- Al2O3 (corundum, isotropic polycrystalline average): shear modulus (measured) 162 GPa
- BaF2 (Fm-3m, fluorite, Hill average of single-crystal constants, 298 K): shear modulus (measured) 25 GPa
- Al2O3 (R-3c, polycrystal, corundum, 298 K): shear modulus (measured) 163 GPa
- Ti (hcp): shear modulus (measured) 44 GPa